{"formula": "UO2(NO3)2(H2O)6 (Cmc21, at 589 nm, middle principal value)", "source": "measured", "refractive index": 1.5}
{"formula": "CaCO3 (R-3c, at 214.4 nm, calcite, along c, 291 K)", "source": "measured", "refractive index": 1.6}
{"formula": "LiNbO3 (at 600 nm, in the basal plane, 298 K)", "source": "measured", "refractive index": 2.3}
{"formula": "KBe2BO3F2 (at 656.3 nm, in the basal plane)", "source": "measured", "refractive index": 1.5}